Experimental results

[measured] In0.35Ga0.65Sb (film, 7.1e+15 carriers per cm³, n-type LPE layer, temperature not stated in table): electron mobility = 7780 cm²/(V s)
[measured] Cd2SnO4 (film, sprayed film annealed in vacuum at 300 C, approximate, Hall, 298 K): electron mobility = 30 cm²/(V s)